{"formula": "NaAlSiO4 (at 589 nm, low nepheline, hexagonal, greatest principal value)", "source": "lab-measured", "refractive index": 1.537}
{"formula": "CdSe (at 1014 nm)", "source": "lab-measured", "refractive index": 2.542}
{"formula": "HgS (cinnabar, red light, in the basal plane)", "source": "lab-measured", "refractive index": 2.816}
{"formula": "Al2O3 (at 589 nm)", "source": "lab-measured", "refractive index": 1.8}
{"formula": "AlN (at 300 nm, in the basal plane, 300 K)", "source": "lab-measured", "refractive index": 2.278}
{"formula": "Al2(OH)3(PO4)(H2O) (Pna21, at 589 nm, senegalite, greatest principal value)", "source": "lab-measured", "refractive index": 1.587}
{"formula": "(CaSO4)2(H2O) (at 589 nm, middle principal value)", "source": "lab-measured", "refractive index": 1.5595}
{"formula": "SiO2 (at 589 nm, keatite, greatest principal value)", "source": "lab-measured", "refractive index": 1.522}
{"formula": "CsF (at 589 nm, coordination number 6)", "source": "lab-measured", "refractive index": 1.478}
{"formula": "Na4ZrSi6O15(OH)2(H2O) (Pnc2, at 589 nm, terskite, greatest principal value)", "source": "lab-measured", "refractive index": 1.584}
{"formula": "YVO4 (at 1300 nm, in the basal plane)", "source": "lab-measured", "refractive index": 1.95}
{"formula": "SrCl2(H2O)6 (at 589 nm, in the basal plane, 298 K)", "source": "lab-measured", "refractive index": 1.536}